Values from experiment

According to lab measurements, Fe80P16B1C3 (amorphous, 298 K) has a saturation magnetisation of 1.5 T. According to lab measurements, Ni0.488Fe0.512 (50% Ni by weight) has a saturation magnetisation of 1.6 T. In the laboratory, Y3Fe5O12 (Ia-3d, ceramic, garnet, sintered, over 95% dense) shows a saturation magnetisation of 0.17 T. According to lab measurements, Ba3Zn2Fe24O41 (P63/mmc, Z-type hexagonal ferrite (Zn2Z), 298 K) has a saturation magnetisation of 0.4 T.